Measured properties

| formula | melting point [°C], lab-measured |
|---|---|
| Cu3SbS3 | 607 |
| Nd2S3 (I-43d, γ, Th3P4-defect structure) | 2010 |
| OsO4 (monoclinic) | 42 |
| Ca2SiO4 (α) | 2180 |
| ErI3 | 1015 |
| Cr2O3 | 2310 |
| CeN (Fm-3m, NaCl type) | 2560 |
| Co (cubic) | 1494 |
| Rb2O3 (Th3P4 type) | 489 |
| Rb2NbCl6 | 802 |
| Ni3GaSb (ε, hexagonal) | 1066 |
| CdBr2 | 575 |
| PdTe2 (P-3m1, CdI2 type) | 740 |
| KBrO3 (R3m, trigonal) | 434 |
| NO2 (solid) | -10 |
| Ni(NO3)2(H2O)6 (melts in own crystal water) | 57 |
| S (monoclinic (β)) | 115.2 |
| HfN | 3307 |
| ThBC (congruent) | 2101 |
| MnF2 | 900 |
| LaF3 (hexagonal) | 1490 |
| Tl4Sn3Se8 (congruent) | 475.9 |
| AlNa(SO4)2(H2O)12 (dissolves in own crystal water) | 61 |
| NO2F (solid) | -165 |